Reported measurements

compound, source, transition pressure [kbar]
Ba (isostructural transition), experimental, 95
"CdGeO3 (to garnet, approximate, high-temperature synthesis)", experimental, 10
"BN (hexagonal (α-BN), to wurtzite, threshold of direct conversion, approximate, 298 K)", experimental, 125
"CaSiO3 (wollastonite, to perovskite-type)", experimental, 160
"ZnF2 (P42/mnm, rutile, to CaF2 type, approximate, 573 K)", experimental, 80
"Si (tetrahedrally bonded, to beta-Sn structure, approximate)", experimental, 130
"ZnO (P63mc, wurtzite, to NaCl type)", experimental, 88.6
"BaRuO3 (BaRuO3-II, to BaRuO3-III, with heating)", experimental, 30
"SmS (divalent Sm2+ state, to mixed-valent state, discontinuous)", experimental, 6
ZnTe (semiconductor to metallic phase), experimental, 120
"Bi (I, to Bi II, equilibrium, 298 K)", experimental, 25.49
ZnS (on up-stroke), experimental, 150
"CuBr (F-43m, zincblende (CuBr III), to tetragonal CuBr V, approximate)", experimental, 50
"AgI (F-43m, zinc blende, to NaCl structure)", experimental, 3.5
"H2O (ice V, to ice VI, at triple point with liquid, 273.31 K)", experimental, 6.26
"Se (amorphous, to metallic phase)", experimental, 105
"AlP (to unidentified structure, possibly face-centred cubic)", experimental, 170
"Ge0.74Sn0.26Te (R3m, rhombohedral, to cubic NaCl structure, 298 K)", experimental, 12
"KC8 (stage 1, approximate; to stage 3/2, coexisting with stage 1, 298 K)", experimental, 15
"TlI (Cmcm, orthorhombic, to CsCl structure, 300 K)", experimental, 5
"CdTiO3 (R-3, ilmenite, to perovskite structure, 298 K)", experimental, 40.4
"Bi (III, to Bi V, equilibrium, 298 K)", experimental, 76.9
"InSb (F-43m, zincblende, to metallic beta-Sn structure (I4_1/amd), 300 K)", experimental, 22
"KCl (Fm-3m, NaCl structure (B1), to CsCl structure (B2), equilibrium pressure from transformation kinetics, 298 K)", experimental, 19.1